Laboratory data

Experiments find that LaNa(MoO4)2 (I41/a, scheelite type) has a unit cell of a = 5.33 Å, c = 11.7 Å.
Experiment gives SrHI (P4/nmm, PbFCl type) a unit cell of a = 4.371 Å, c = 8.45 Å.